Experimental results

By experiment, one obtains for Pt0.697Ir0.303 a density of 21.7 g/cm³.
Measurements on Cs2SO4 yield a density of 4.23 g/cm³.
Measurements on La2Hf2O7 (cubic, Ti-doped scintillator host) yield a density of 7.9 g/cm³.
Measurements on Fe5.25Ni3.75S8 (Fm-3m, pentlandite, 298 K) yield a density of 4.823 g/cm³.
By experiment, one obtains for Ni(IO3)2 (298 K) a density of 5.02 g/cm³.
Measurements on BiI3 (293 K) yield a density of 5.778 g/cm³.
By experiment, one obtains for BaFeF4 (Cmc21) a density of 4.74 g/cm³.
Measurements on HgCl2 (Pnma) yield a density of 5.44 g/cm³.
Measurements on (K2CO3)2(H2O)3 (monoclinic) yield a density of 2.13 g/cm³.
By experiment, one obtains for Sn (gray, 293 K) a density of 5.8 g/cm³.
Measurements on Na4P2O7 (hexagonal) yield a density of 2.534 g/cm³.
Measurements on W2C (α) yield a density of 17.2 g/cm³.
Measurements on CaS (Fm-3m, oldhamite, calculated from X-ray cell) yield a density of 2.589 g/cm³.
Measurements on UO3 (γ, orthorhombic) yield a density of 7.8 g/cm³.
By experiment, one obtains for Fe (initial density of shock-wave samples) a density of 7.85 g/cm³.
Measurements on K2Hg(CN)4 yield a density of 2.438 g/cm³.
By experiment, one obtains for YC2 (I4/mmm, CaC2 type) a density of 4.528 g/cm³.
Measurements on BiTe (P-3m1, tsumoite) yield a density of 8.23 g/cm³.
By experiment, one obtains for Pb2As2O5 (P21/c, paulmooreite) a density of 6.86 g/cm³.
Measurements on FeO (298 K) yield a density of 5.865 g/cm³.
Measurements on NaAlSiO4 (carnegieite (triclinic)) yield a density of 2.51 g/cm³.
Measurements on KNO3 (orthorhombic, relative density, 289 K) yield a density of 2.109 g/cm³.
By experiment, one obtains for Pd2Al3 a density of 6.132 g/cm³.
Measurements on Cs2S2O8 (P21/c, monoclinic) yield a density of 3.47 g/cm³.